Reported measurements

W (mean over 0 to 100 C, 273 to 373 K) was studied experimentally, and its heat capacity equals 24.6 J/(mol K).